| compound | unit cell, experimental |
|---|---|
| HfS2 (hexagonal) | a = 3.64 Å, c = 5.84 Å |
| Li(N2H5)SO4 (orthorhombic, 298 K) | a = 9.93 Å, b = 8.97 Å, c = 5.18 Å |
| EuMnO3 (orthorhombic perovskite, from nitrate solution, oxygen content not analysed) | a = 5.34 Å, b = 5.84 Å, c = 7.45 Å |
| Sr2P4O12(H2O)6 | a = 6.64 Å, b = 7.37 Å, c = 8.62 Å |
| Ti2AlN (powder, MAX phase) | c = 13.59 Å |
| V4O7 (triclinic Magnéli phase, triclinic cell, A-1 setting, 298 K) | a = 5.51 Å, b = 7.01 Å, c = 12.26 Å |
| Ti0.99C0.01 (P63/mmc, α, 1 at.% C in solid solution) | a = 2.95 Å, c = 4.7 Å |
| PbPdF4 (I4/mcm, KBrF4 type) | a = 5.87 Å, c = 10.83 Å |